formula	diffusion prefactor D0 (measured) [cm²/s]
Cu0.67Be0.33 (β, intrinsic diffusion, about 33 at% Be, for Be)	0.035
V (Im-3m, bcc, for V, 1915 to 2115 K)	173
Al (for Zn)	1.4
Zr (polycrystal, for Mn, 1173 to 1473 K)	0.00538
KCl (lattice diffusion, for Cl)	2.1
Cd (for Cd, 403 to 553 K)	0.1
Cu3Au (ordered alloy, below ordering temperature, for Au)	3.15
Cu (Fm-3m, fcc, for O)	0.017
Pb (2 at% Sn, for Sn, 518 to 558 K)	3.96
Au (first term of two-exponential fit, for Au, 603 to 1333 K)	0.025
TiFe (α, dilute hydrogen limit, for H, 380 to 680 K)	0.00101
Ni0.58Al0.42 (β, for In, 1273 to 1673 K)	0.000183
Ni (Fm-3m, fcc, for Ni, 1143 to 1521 K)	1.27
CdTe (Bridgman grown, independent of Cd vapour pressure, for Co)	3.8e-08
Ag (for Zn, 916 to 1198 K)	0.53
PbSe (1e+18 carriers per cm³, for Au)	0.056